Experimental results

[measured] CaCO3 (Pnma, aragonite, 298.15 K): formation enthalpy = -1206 kJ/mol
[measured] V2O5: formation enthalpy = -1561.5 kJ/mol
[measured] Al2SiO5 (P-1, kyanite, adjusted within uncertainties for consistency among polymorphs, 298 K): formation enthalpy = -2596 kJ/mol
[measured] PbBi6Te10 (298 K): formation enthalpy = -333 kJ/mol
[measured] CaAl2Si2O8 (P-1, anorthite, 298.15 K): formation enthalpy = -4234 kJ/mol
[measured] NaF (298 K): formation enthalpy = -556.47 kJ/mol
[measured] NH4Al(SO4)2(H2O)12 (298.15 K): formation enthalpy = -5942.4 kJ/mol
[measured] Ag2FeSnS4 (extrapolated from 452-538 K EMF data, 298 K): formation enthalpy = -330.18 kJ/mol
[measured] Fe2SiO4 (Pnma, fayalite, assessed for consistency with phase equilibria, 298 K): formation enthalpy = -1479.4 kJ/mol
[measured] Al2O3(H2O)3 (gibbsite/bayerite, 298.15 K): formation enthalpy = -2586.7 kJ/mol
[measured] PbTe (altaite, 298 K): formation enthalpy = -70.91 kJ/mol
[measured] CdAs2: formation enthalpy = -18 kJ/mol
[measured] CaI2 (298 K): formation enthalpy = -533.5 kJ/mol
[measured] C (diamond): formation enthalpy = 1.9 kJ/mol
[measured] Hg(CN)2 (tetragonal): formation enthalpy = 269 kJ/mol
[measured] AuCu3 (298 K): formation enthalpy = -27.5 kJ/mol
[measured] MoO2.875 (mP62, derived from peritectic phase equilibria, 298.15 K): formation enthalpy = -727.13 kJ/mol
[measured] Mg3Si2O5(OH)4 (chrysotile, 298.15 K): formation enthalpy = -4364.4 kJ/mol
[measured] Tm2O3: formation enthalpy = -1900 kJ/mol
[measured] Cu3P: formation enthalpy = -125 kJ/mol
[measured] AuCu (P4/mmm, L1o): formation enthalpy = -16.7 kJ/mol
[measured] Ta5Si3 (tetragonal, 298 K): formation enthalpy = -334.7 kJ/mol
[measured] ScN (298 K): formation enthalpy = -285 kJ/mol
[measured] MnI2 (P-3m1, 298 K): formation enthalpy = -266.1 kJ/mol